{"formula": "RhP2 (FeAsS type)", "source": "experimental", "unit cell": "a = 5.743 Å, b = 5.794 Å, c = 5.837 Å"}
{"formula": "GeSe0.825Te0.175 (cubic, 913 K)", "source": "experimental", "unit cell": "a = 5.792 Å"}
{"formula": "Sr3Ga2P4 (monoclinic, 200 K)", "source": "experimental", "unit cell": "a = 13.152 Å, b = 10.199 Å, c = 6.629 Å"}
{"formula": "NaMoO3F", "source": "experimental", "unit cell": "a = 7.138 Å, b = 3.715 Å, c = 6.51 Å"}
{"formula": "Ca2Fe(PO4)2(H2O)2 (messelite)", "source": "experimental", "unit cell": "a = 5.95 Å, b = 6.52 Å, c = 5.45 Å"}
{"formula": "KrF2 (tetragonal)", "source": "experimental", "unit cell": "a = 6.533 Å, c = 5.831 Å"}
{"formula": "InAsO4(H2O)2 (orthorhombic, axis setting with b < c < a)", "source": "experimental", "unit cell": "a = 10.478 Å"}
{"formula": "Ba6Ga2SnSe11 (monoclinic)", "source": "experimental", "unit cell": "a = 18.715 Å, b = 7.109 Å, c = 19.165 Å"}